Values from experiment

## Li2S
Experimental results
density: 1.64 g/cm³

## Lu2Hf2O7 (Fm-3m, defect-fluorite)
Experimental results
density: 9.95 g/cm³

## Cs2O2 (orthorhombic)
Experimental results
density: 4.7 g/cm³

## TiB2 (hexagonal)
Experimental results
density: 4.4 g/cm³

## PbO
Experimental results
density: 9.53 g/cm³

## SbTaO4 (Pna21, stibiotantalite, synthetic, calculated from X-ray cell)
Experimental results
density: 7.583 g/cm³

## Pb5(VO4)3Cl (apatite, calculated from unit cell)
Experimental results
density: 6.93 g/cm³

## Cu2MnSiS4 (orthorhombic)
Experimental results
density: 3.8 g/cm³

## PtSe3
Experimental results
density: 7.15 g/cm³

## SiO2 (amorphous, film, dry thermal oxide)
Experimental results
density: 2.24 g/cm³

## Np (α, orthorhombic, 293 K)
Experimental results
density: 20.45 g/cm³

## K (printed as specific gravity)
Experimental results
density: 0.87 g/cm³